Measured properties

compound & method & refractive index \\
\hline
MgF2 (at 3400 nm, in the basal plane, 293 K) & experiment & 1.3554 \\
Al(OH)3 (at 589 nm, bayerite, average index) & experiment & 1.583 \\
Y3Al5O12 (at 1060 nm, cubic garnet) & experiment & 1.82 \\
Ge (Fd-3m, at 600 nm, diamond, 300 K) & experiment & 5.696 \\
K2Mg(SO4)2(H2O)4 (at 589 nm, leonite, greatest principal value) & experiment & 1.487 \\
Ca2(SO4)2(H2O) (at 589 nm, bassanite, least principal value) & experiment & 1.55 \\
KCr(SO4)2(H2O)12 (at 431 nm, alum, relative to air, 279 to 290 K) & experiment & 1.4931 \\
Al2O3 (film, at 550 nm) & experiment & 1.62 \\
Al2O3 (at 3240 nm, sapphire) & experiment & 1.704 \\
BaCO3 (at 589 nm, middle principal value) & experiment & 1.676 \\
KI (at 589 nm, relative to air, 293 K) & experiment & 1.6664 \\
CdTe (at 27950 nm) & experiment & 2.53 \\
TiO2 (I41/amd, at 589 nm, anatase, greatest principal value) & experiment & 2.55 \\
Al2O3 (at 701 nm, α, undoped, heat-exchanger grown, in the basal plane) & experiment & 1.7655 \\
CaWO4 (scheelite, red light, along c) & experiment & 1.934 \\
Na2ZrSi6O15(H2O)3 (Pmc21, at 589 nm, elpidite, greatest principal value) & experiment & 1.577 \\
InSb (near the band gap wavelength) & experiment & 4 \\
BaSO4 (at 589 nm, barite) & experiment & 1.637 \\
NH4H2PO4 (zero applied field, in the basal plane) & experiment & 1.52 \\
Co(NH3)3(NO2)3 (second of two listed entries, least principal value) & experiment & 1.726 \\
CdGeAs2 (at 2300 nm, in the basal plane, 298 K) & experiment & 3.6076 \\
(VO)2H2(SO4)3(H2O)15 (at 589 nm, minasragrite, least principal value) & experiment & 1.515 \\
SiO2 (quartz, single value for birefringent gem) & experiment & 1.55 \\
H2UO2(SO4)2(H2O)5 (at 589 nm, least principal value) & experiment & 1.555 \\
C (diamond) & experiment & 2.47 \\
ZnTe (F-43m, zincblende) & experiment & 3 \\
Li2SO4(H2O) (at 589 nm, monoclinic, middle principal value) & experiment & 1.477 \\
CaO (Fm-3m, at 589 nm, lime, cubic) & experiment & 1.84 \\
NaF (film, visible) & experiment & 1.34 \\
Mn4SiO7 (at 589 nm, welinite, in the basal plane) & experiment & 1.864 \\
K3Na(SO4)2 (P-3m1, at 589 nm, glaserite, in the basal plane, 298 K) & experiment & 1.491 \\
MnCO3 (at 589 nm, rhodochrosite, greatest principal value) & experiment & 1.821 \\